Measured properties

composition	Vickers hardness (lab-measured) [kgf/mm²]
Pd	38
Al2SiO4F2 (topaz, polished section, 10 um indent diagonal)	1250
Cu3AsS4 (enargite, natural mineral, 100 g load, perpendicular to cleavage)	160
Mo2C ((0001) face, 500 g load, 298 K)	1450
Se (amorphous)	40
Nd (dhcp, 10 kg load)	35
Al2O3 (ceramic, 99.5% pure alumina, 500 g load)	1600
Pt0.852Co0.148 (annealed)	135
NbC	1800
MoB (100 g load)	1570
ZnMn3O7(H2O)3 (chalcophanite, natural mineral, 100 g load, perpendicular to cleavage)	81
Nb (bcc, annealed)	54
Ce (fcc, 10 kg load)	29
Cu (film, electrodeposited on Cu, DC 75 mA/cm2)	138.2
Os (annealed, approximate guide value)	350
W2B	2420